Experimental results

According to lab measurements, Fe (Im-3m, bcc, alpha and delta iron, fit to combined data, for N, 223 to 1743 K) has a diffusion prefactor D0 of 0.0049 cm²/s.
According to lab measurements, Ni (polycrystal, for Fe, 1213 to 1393 K) has a diffusion prefactor D0 of 0.16 cm²/s.
In the laboratory, Cr (polycrystal, for C) shows a diffusion prefactor D0 of 0.009 cm²/s.
According to lab measurements, Ge (6e+18 carriers per cm³, n-type, for Ge, 1023 to 1143 K) has a diffusion prefactor D0 of 0.13 cm²/s.
In the laboratory, InAs (bulk (interior) branch of profile, for Ag, 723 to 1173 K) shows a diffusion prefactor D0 of 0.00073 cm²/s.
In the laboratory, Al2O3 (self-diffusion, annealed in air, for Al, 1943 to 2173 K) shows a diffusion prefactor D0 of 28 cm²/s.
According to lab measurements, Ag (Fm-3m, fcc, for Pb) has a diffusion prefactor D0 of 0.22 cm²/s.
In the laboratory, PbSe (doped with 0.5 mol% Bi2Se3, n-type, for Pb, 673 to 1073 K) shows a diffusion prefactor D0 of 0.043 cm²/s.
In the laboratory, SiO2 (amorphous, film, outdiffusion from phosphosilicate glass, Ar, above solid solubility, for P, 1373 to 1523 K) shows a diffusion prefactor D0 of 7.2 cm²/s.
In the laboratory, Si (singly negative defect component, equilibrium, for P) shows a diffusion prefactor D0 of 4.4 cm²/s.
In the laboratory, U (Im-3m, γ, for Fe, 1053 to 1353 K) shows a diffusion prefactor D0 of 0.00027 cm²/s.
According to lab measurements, V (bcc, dilute limit, higher of two temperature ranges, for H) has a diffusion prefactor D0 of 0.00089 cm²/s.
According to lab measurements, Al (Fm-3m, fcc, 0.50 at% Si, for Si, 738 to 873 K) has a diffusion prefactor D0 of 0.9 cm²/s.
According to lab measurements, PbS (for Cu) has a diffusion prefactor D0 of 0.0005 cm²/s.
In the laboratory, SiC (P63mc, 6H, for Al, 2073 to 2523 K) shows a diffusion prefactor D0 of 0.2 cm²/s.
In the laboratory, Ag (volume diffusion, for Ag) shows a diffusion prefactor D0 of 0.7 cm²/s.